## CdS (at 1150 nm, hexagonal 6mm, r33, unclamped)
Measured results
Pockels coefficient: 3.2 pm/V

## KH2PO4 (at 546 nm, tetragonal, r41, unclamped)
Measured results
Pockels coefficient: 8.77 pm/V

## Sr0.75Ba0.25Nb2O6 (at 630 nm, effective rc = r33-(n1/n3)^3 r13, unclamped)
Measured results
Pockels coefficient: 1410 pm/V

## LiIO3 (at 633 nm, α, r13, unclamped)
Measured results
Pockels coefficient: 6.4 pm/V

## CdS (at 1150 nm, hexagonal, r51, unclamped)
Measured results
Pockels coefficient: 2 pm/V

## ZnTe (at 10600 nm, r41, unclamped)
Measured results
Pockels coefficient: 3.9 pm/V

## CdS (wurtzite, r33, unclamped, 546-633 nm)
Measured results
Pockels coefficient: 2.4 pm/V

## NH4H2PO4 (r63, unclamped, 546-633 nm)
Measured results
Pockels coefficient: -8.5 pm/V

## SiO2 (α-quartz, r11, unclamped, 298 K)
Measured results
Pockels coefficient: -0.48 pm/V

## NH4H2PO4 (tetragonal, r63)
Measured results
Pockels coefficient: -8.5 pm/V

## BaTiO3 (at 632.8 nm, r33, clamped, 298 K)
Measured results
Pockels coefficient: 40.6 pm/V

## BaTiO3 (at 546 nm, r51, clamped)
Measured results
Pockels coefficient: 820 pm/V